Na2ZnGe2Se6
Band gap: 2.36 eV

Hg2GeSe4
Band gap: 1.17 eV